{"formula": "Gd2Ti2O7 (pyrochlore, donor, Mn on Ti site, Mo co-doped, taken as twice the conductivity activation energy, for Mn)", "source": "measured", "defect level below the conduction band [eV]": 1.1}